{"formula": "RhSi (β)", "source": "experimental", "melting point [°C]": 1450}
{"formula": "H5IO6", "source": "experimental", "melting point [°C]": 130}
{"formula": "UB4", "source": "experimental", "melting point [°C]": 2480}
{"formula": "Cd(NO3)2(H2O)4", "source": "experimental", "melting point [°C]": 59}